Reported measurements

When YBa2(Cu0.985Fe0.015)3O7 (123, relative to α-Fe; doublet 2, 25% area; oxygen content 7-δ, for Fe, 298 K) is measured, the isomer shift is 0.04 mm/s.
Researchers measured Eu (against Eu2O3, for Eu, 4.2 K) and found that its isomer shift is -8.2 mm/s.
Researchers measured (Y0.84Sr0.16)Sr2Cu2.77Fe0.01(SO4)0.22O6.12 (Pmmm, polycrystal, vs metallic Fe at RT; species C, quasi-octahedral Cu(2) site, for Fe, 298 K) and found that its isomer shift is 0.156 mm/s.
Researchers measured W (dilute 57Fe impurity in host metal, relative to metallic iron, for Fe, 298 K) and found that its isomer shift is 0.154 mm/s.
Researchers measured Fe2O3 (hematite, relative to 57Co in stainless steel source, for Fe) and found that its isomer shift is 0.46 mm/s.
When Fe4(OH)8Cl (green rust one, GR1(Cl), relative to alpha-Fe; Fe(III) site D3; interlayer water omitted from formula, for Fe, 78 K) is measured, the isomer shift is 0.48 mm/s.
Researchers measured Fe2O3 (against iron in stainless steel, for Fe) and found that its isomer shift is 0.5 mm/s.
When Fe2TiO5 (powder, monoclinic, against iron metal, prepared at 750 °C for 20 h in chlorine, possible Cl substitution, for Fe, 298 K) is measured, the isomer shift is 0.33 mm/s.
Researchers measured CuGaTe2 (against ZnTe source, for Te) and found that its isomer shift is 0.08 mm/s.
When K4Fe(CN)6 (against iron in stainless steel, for Fe) is measured, the isomer shift is 0.02 mm/s.